Experiment gives AlB12 (β) a unit cell of b = 12.631 Å, c = 10.161 Å.

Experiments find that Bi2Sr2CaCu2O8 (Bi2212) has a unit cell of c = 30.66 Å.

Experiments find that Co2Al9 (D8d) has a unit cell of a = 10.149 Å, b = 6.29 Å, c = 8.556 Å.

Experiments find that PrNi0.6Ga1.4 (KHg2 type) has a unit cell of a = 7.24 Å, b = 4.47 Å, c = 7.72 Å.

Experiments find that Ti0.585N0.415 (film, as deposited, compressive stress 1.62 GPa) has a unit cell of a = 4.26 Å.

Experiments find that TlCl (Pm-3m, CsCl type) has a unit cell of a = 3.85 Å.

Experiments find that SmPO4 (monazite) has a unit cell of a = 6.67 Å, b = 6.88 Å, c = 6.36 Å.

Experiment gives Mg5Hg3 (P63/mcm, D8_8 type) a unit cell of a = 8.26 Å, c = 5.93 Å.

Experiment gives Ag2ZnSnS4 (pirquitasite, natural mineral) a unit cell of a = 5.786 Å, c = 10.829 Å.

Experiments find that Sn2SI2 (β) has a unit cell of a = 17.475 Å, b = 4.412 Å, c = 25.39 Å.

Experiment gives UO3(H2O)2 (paraschoepite) a unit cell of a = 14.12 Å, b = 16.83 Å, c = 15.22 Å.

Experiment gives KErP4O12 (α) a unit cell of a = 7.18 Å, b = 8.29 Å, c = 7.86 Å.

Experiment gives NiGa (Pm-3m, B2) a unit cell of a = 2.87 Å.

Experiment gives La0.992Mn0.992O3 (orthorhombic perovskite, Pbnm setting, 300 K) a unit cell of a = 5.539 Å, b = 5.607 Å, c = 7.751 Å.

Experiments find that AgGaSnSe4 (tetragonal) has a unit cell of a = 5.869 Å.

Experiments find that Dy3Fe62B14 (Im-3m, 298 K) has a unit cell of a = 12.35 Å.